Reported measurements

In the laboratory, GaN (Au/Pt/Ti multilayer contact, as-deposited, n-type) shows a Schottky barrier for electrons of 0.84 eV.
According to lab measurements, Si (n-type, approximate, with TaSi2) has a Schottky barrier for electrons of 0.6 eV.
According to lab measurements, GaAs (n-type, with Co) has a Schottky barrier for electrons of 0.76 eV.
According to lab measurements, Si ((111) face, (1x1) interface, laterally homogeneous, with Au) has a Schottky barrier for electrons of 0.87 eV.
In the laboratory, Si ((111) face, n-type Si, polycrystalline metal, UHV cleaved, with Na, 197 K) shows a Schottky barrier for electrons of 0.7 eV.
In the laboratory, InP ((100) face, n-type, indium-stabilized clean surface, with Ag, 300 K) shows a Schottky barrier for electrons of 0.43 eV.
In the laboratory, Si ((110) face, n-type; epitaxial NiSi2, interface faceted into {111} planes; approximate, with NiSi2) shows a Schottky barrier for electrons of 0.65 eV.
According to lab measurements, Si ((111) face, epitaxial type B, 8-fold interface, with CoSi2) has a Schottky barrier for electrons of 0.67 eV.